Values from experiment

## LaMnO3 (A-type, with weak parasitic ferromagnetism)
Experimental results
magnetic order: antiferromagnetic

## Sm0.5Ca0.5Mn0.8Co0.2O3
Experimental results
magnetic order: ferrimagnetic

## Mn3Pd5 (Cmmm, powder, orthorhombic)
Experimental results
magnetic order: ferrimagnetic

## Pr0.5Ca0.5MnO3 (collinear CE-type, charge-ordered state, zero field)
Experimental results
magnetic order: antiferromagnetic

## Ni0.45Mn0.55 (film)
Experimental results
magnetic order: antiferromagnetic

## Tb(Ni0.8Co0.2)2B2C
Experimental results
magnetic order: antiferromagnetic

## Co (both hcp and fcc allotropes)
Experimental results
magnetic order: ferromagnetic

## Tb2ZrS5 (powder)
Experimental results
magnetic order: antiferromagnetic

## Ho (low temperature, below an intermediate antiferromagnetic phase)
Experimental results
magnetic order: ferromagnetic

## Pb2CuF6
Experimental results
magnetic order: ferromagnetic

## Y0.9Tb0.1 (helical, at low temperature)
Experimental results
magnetic order: antiferromagnetic

## Mn2FeReO6 (P21/c, double perovskite)
Experimental results
magnetic order: ferrimagnetic